Measured properties

In the laboratory, NdRh2Si2 (for Nd) shows an effective paramagnetic moment of 3.59 μB.